Experimental results

compound, source, unit cell
"La0.4Ca0.6MnO3 (powder, cubic perovskite, doubled pseudo-cell, 77% of Mn as Mn4+, 298 K)", measured, a = 7.54 Å
ErNi0.51Ga1.49 (KHg2 type), measured, "a = 6.98 Å, b = 4.33 Å, c = 7.51 Å"
"EuAsO4 (I41/amd, zircon)", measured, "a = 7.15 Å, c = 6.4 Å"
"Mn3O4 (tetragonal spinel, pseudocubic spinel cell, 298 K)", measured, a = 8.15 Å
"NdAu1.25Ga2.75 (I4/mmm, BaAl4 type)", measured, "a = 4.29 Å, c = 10.75 Å"
"NdOs4As12 (Im-3, filled skutterudite)", measured, a = 8.54 Å
"MnGa4S7 (orthorhombically distorted wurtzite superstructure, wurtzite-type subcell, not full supercell)", measured, "a = 3.8 Å, b = 6.45 Å, c = 6.09 Å"
"CdFe2O4 (Fd-3m, spinel)", measured, a = 8.68 Å
K4C60 (bct), measured, "a = 11.89 Å, c = 10.77 Å"
"Pd58.1In24.8Sb17.1 (τ2, monoclinic)", measured, "a = 15.21 Å, b = 8.8 Å, c = 13.62 Å"
"Mn1.643Mg0.035Fe1.277Si0.018Al0.014Ti0.009O4 (P42/nnm, iwakiite)", measured, "a = 8.52 Å, c = 8.54 Å"
Sr2CoSbO6 (double perovskite), measured, "a = 5.58 Å, b = 5.6 Å, c = 7.9 Å"
"Ni3Se4 (Cr3S4 type, side-centred C2/m cell)", measured, "a = 12.15 Å, b = 3.63 Å, c = 10.45 Å"
"Rb3CeF7 (Fm-3m, cubic)", measured, a = 9.52 Å
"Th0.925Tm0.075O1.9625 (Fm-3m, fluorite, 673 K)", measured, a = 5.61 Å
"TiCr2 (P63/mmc, MgZn2 type, high-temperature modification)", measured, "a = 4.92 Å, c = 7.98 Å"
Sr3Sn2S7 (orthorhombic), measured, "a = 11.44 Å, b = 12.42 Å, c = 3.93 Å"
BaI2 (orthorhombic), measured, "a = 10.59 Å, b = 8.88 Å, c = 5.28 Å"
Al3(OH)3(PO4)2(H2O)5 (wavellite), measured, "a = 9.63 Å, b = 17.34 Å, c = 6.99 Å"
Gd2O3 (cubic), measured, a = 10.81 Å
"CaBr2 (orthorhombic, C35 type)", measured, "a = 6.55 Å, b = 6.88 Å, c = 4.34 Å"
"CeO2 (Fm-3m, powder, fluorite, high-surface-area catalyst powder aged at 600 C)", measured, a = 5.42 Å
"BaMnO3 (BaNiO3 type, low-temperature form)", measured, "a = 5.7 Å, c = 4.8 Å"
GdScO3 (GdFeO3 type), measured, "a = 5.49 Å, b = 5.76 Å, c = 7.92 Å"
"Li2O (powder, cubic, secondary phase in sample)", measured, a = 4.61 Å
CuSO4(H2O)5 (triclinic), measured, "a = 6.12 Å, b = 10.7 Å, c = 5.97 Å"
Zr3Fe (orthorhombic), measured, "a = 3.32 Å, b = 10.99 Å, c = 8.81 Å"
"NiSe1.175 (P63/mmc, powder, NiAs type, 293 K)", measured, "a = 3.63 Å, c = 5.3 Å"
MnWO4 (hübnerite), measured, "a = 4.82 Å, b = 5.76 Å, c = 4.97 Å"
"Ca7.97Mg9.47Fe0.56P12O48 (powder, stanfieldite)", measured, "a = 22.8 Å, b = 9.98 Å, c = 17.06 Å"
LiCa4(BN2)3 (cubic), measured, a = 7.12 Å
"PuNi5 (P6/mmm, CaZn5 type)", measured, "a = 4.87 Å, c = 3.98 Å"